Laboratory data

## Ni0.5Mg0.5O (700 K)
Lab-measured results
thermal conductivity: 2.72 W/(m K)

## SiC (polycrystal, CVD, typical value, process dependent)
Lab-measured results
thermal conductivity: 198 W/(m K)

## C (graphite, 300 K)
Lab-measured results
thermal conductivity: 150 W/(m K)

## Cu2GeS3 (high-temperature form, 300 K)
Lab-measured results
thermal conductivity: 1.2 W/(m K)

## SiO2 (amorphous, fused silica, 373 K)
Lab-measured results
thermal conductivity: 1.59 W/(m K)

## U (polycrystal, 1173 K)
Lab-measured results
thermal conductivity: 53.1 W/(m K)

## VB2 (300 K)
Lab-measured results
thermal conductivity: 42.3 W/(m K)

## ZnSb (300 K)
Lab-measured results
thermal conductivity: 5 W/(m K)

## C (Fd-3m, diamond)
Lab-measured results
thermal conductivity: 1200 W/(m K)

## MgO (Fm-3m, periclase, 422 K)
Lab-measured results
thermal conductivity: 33.7 W/(m K)

## SiC (ceramic, hot-pressed)
Lab-measured results
thermal conductivity: 65 W/(m K)

## Ca3Co3.9Fe0.1O9 (polycrystal, 1000 K)
Lab-measured results
thermal conductivity: 1.8 W/(m K)

## Al2O3 (ceramic, 99.9% Al2O3, translucent, 673 K)
Lab-measured results
thermal conductivity: 13.4 W/(m K)

## TeO2 (P41212, paratellurite)
Lab-measured results
thermal conductivity: 3 W/(m K)

## K (293 K)
Lab-measured results
thermal conductivity: 97 W/(m K)

## NH4Br (polycrystal, solid, pressed at 8000 atm, 273 K)
Lab-measured results
thermal conductivity: 2.5 W/(m K)

## Ag (673 K)
Lab-measured results
thermal conductivity: 399 W/(m K)

## Ba8Ga15.7Zn0.07Sn30.3 (I-43m, clathrate-VIII, 298 K)
Lab-measured results
thermal conductivity: 0.75 W/(m K)

## Cu (99.9% purity, 373 K)
Lab-measured results
thermal conductivity: 377 W/(m K)

## Si (273 K)
Lab-measured results
thermal conductivity: 170 W/(m K)

## TlInTe2 (I4/mcm, TlSe type)
Lab-measured results
thermal conductivity: 0.5 W/(m K)

## C (diamond)
Lab-measured results
thermal conductivity: 2290 W/(m K)

## U (α, 300 K)
Lab-measured results
thermal conductivity: 28 W/(m K)

## SiC (300 K)
Lab-measured results
thermal conductivity: 214 W/(m K)